Values from experiment

Ni23.75Co23.75Fe23.75Cr23.75Pd5 (Fm-3m, fcc, to hcp, onset on compression, sluggish) by measurement -> transition pressure 21 GPa
Cd0.7Mn0.3Te (F-43m, zincblende, to rock-salt (B1) structure) by measurement -> transition pressure 2.8 GPa
Pb (I, to Pb II, 298 K) by measurement -> transition pressure 13 GPa
TiO2 (P42/mnm, rutile, to high-pressure phase, under shock loading, single shot, along [100]) by measurement -> transition pressure 13.4 GPa